{"formula": "GaAs (intrinsic carrier density, Ga-rich, from outdiffusion profiles, for Si)", "source": "experimental", "activation energy of diffusion [eV]": 5.2}
{"formula": "As2Se3 (amorphous, for Cu, 373 to 473 K)", "source": "experimental", "activation energy of diffusion [eV]": 0.79}
{"formula": "Ge (approximate, for Be)", "source": "experimental", "activation energy of diffusion [eV]": 2.5}
{"formula": "Ge (interstitial mechanism, for Li)", "source": "experimental", "activation energy of diffusion [eV]": 0.51}